Researchers measured Te (enthalpy of atomization at 298.15 K, 298 K) and found that its cohesive energy is 46 kcal/mol.

Researchers measured Ca and found that its cohesive energy is 42 kcal/mol.

When CaO (Fm-3m, rock salt) is measured, the cohesive energy is 253.9 kcal/mol.

Researchers measured LiF (six-coordinate structure) and found that its cohesive energy is 204 kcal/mol.

When Bi (heat of sublimation at 0 K, 0 K) is measured, the cohesive energy is 47.5 kcal/mol.

Researchers measured TiS2 (P-3m1, CdI2 type) and found that its cohesive energy is 326.2 kcal/mol.

Researchers measured Tm (enthalpy of atomisation at 298 K, 298 K) and found that its cohesive energy is 55.5 kcal/mol.

Researchers measured Mn (corrected to 0 K, 0 K) and found that its cohesive energy is 63 kcal/mol.

When Cd (heat of sublimation, 298 K) is measured, the cohesive energy is 27 kcal/mol.

Researchers measured Al (298 K) and found that its cohesive energy is 78 kcal/mol.

Researchers measured Eu (heat of sublimation) and found that its cohesive energy is 44.2 kcal/mol.

Researchers measured Lu (sublimation enthalpy at 0 K, 0 K) and found that its cohesive energy is 94.7 kcal/mol.

When Fe (heat of atomisation at 298 K, 298 K) is measured, the cohesive energy is 99.3 kcal/mol.

Researchers measured Cu (heat of vaporization to atoms) and found that its cohesive energy is 81.5 kcal/mol.

Researchers measured HgSe and found that its cohesive energy is 80 kcal/mol.

Researchers measured KI and found that its cohesive energy is 124 kcal/mol.

When Ge (Fd-3m, diamond, heat of sublimation) is measured, the cohesive energy is 89.5 kcal/mol.

Researchers measured Cr (heat of sublimation, 298 K) and found that its cohesive energy is 88 kcal/mol.

When Po (enthalpy of atomization at 300 K, 300 K) is measured, the cohesive energy is 35 kcal/mol.

Researchers measured Ag (enthalpy of atomisation at 298 K, not 0 K, 298.15 K) and found that its cohesive energy is 68.4 kcal/mol.

Researchers measured Lu and found that its cohesive energy is 102.2 kcal/mol.

Researchers measured Xe (solid, at 298.15 K or melting point, whichever is lower) and found that its cohesive energy is 3.57 kcal/mol.

When Ca (heat of sublimation at 0 K, 0 K) is measured, the cohesive energy is 42.82 kcal/mol.

Researchers measured Ir (enthalpy of atomization at 298.15 K, 298 K) and found that its cohesive energy is 159 kcal/mol.

Researchers measured Hf (standard enthalpy of sublimation at 298 K, 298.15 K) and found that its cohesive energy is 144.9 kcal/mol.

When Sb (heat of sublimation at 25 C, 298 K) is measured, the cohesive energy is 63 kcal/mol.

Researchers measured Si (Fd-3m, diamond, atomization energy) and found that its cohesive energy is 108.9 kcal/mol.

When Ni (sublimation enthalpy at 298 K, 298 K) is measured, the cohesive energy is 102.6 kcal/mol.

Researchers measured Be (enthalpy of atomisation at 298 K, 298.15 K) and found that its cohesive energy is 77.4 kcal/mol.

Researchers measured Ra and found that its cohesive energy is 38.2 kcal/mol.

When Ti (298 K) is measured, the cohesive energy is 112.7 kcal/mol.

Researchers measured Cd (heat of sublimation, approximate) and found that its cohesive energy is 27 kcal/mol.